Measured properties

When GaAs (n-type, with Pd) is measured, the Schottky barrier for electrons is 0.93 eV.
When Si ((111) face, n-type, dc sputtered Mo, near-ideal diode, with Mo) is measured, the Schottky barrier for electrons is 0.74 eV.
Researchers measured Ge (n-type, effective barrier, sputtered nitride, with WN0.09) and found that its Schottky barrier for electrons is 0.42 eV.
Researchers measured ZnO ((000-1) face, n-type, oxygen/helium plasma-cleaned, cooled in vacuum, ideality factor 1.866, with Au) and found that its Schottky barrier for electrons is 0.67 eV.
Researchers measured SiC (P63mc, (0001) face, 6H, n-type, Si face, with Ni, 300 K) and found that its Schottky barrier for electrons is 1.4 eV.
When Si ((111) face, n-type, with Pd2Si) is measured, the Schottky barrier for electrons is 0.72 eV.
When Ga2O3 (C2/m, (010) face, β, with Pd, 300 K) is measured, the Schottky barrier for electrons is 1.3 eV.
When Si ((111) face, n-type, with Ti) is measured, the Schottky barrier for electrons is 0.48 eV.
When Si ((100) face, n-type, polycrystalline contact, with TaSi2) is measured, the Schottky barrier for electrons is 0.58 eV.
When SiC (P63mc, (0001) face, 6H, n-type, Si-face, as-deposited contact, with Mn) is measured, the Schottky barrier for electrons is 0.81 eV.
Researchers measured Si ((111) face, single-crystalline epitaxial silicide, with ErSi2, 77 K) and found that its Schottky barrier for electrons is 0.28 eV.
Researchers measured ZnS (n-type; average where reported values spread, with In, 300 K) and found that its Schottky barrier for electrons is 1.5 eV.